Laboratory data

As measured, VC (cubic) is found to have a Knoop hardness of 2100 kgf/mm².